Laboratory data

In the laboratory, HgTe (heavy hole, along [001]) shows a hole mass of 0.37 m_e.

According to lab measurements, Ge (diamond, heavy holes) has a hole mass of 0.33 m_e.

In the laboratory, Si shows a hole mass of 0.55 m_e.

In the laboratory, Ge (field along [111], heavy holes, 1 K) shows a hole mass of 0.38 m_e.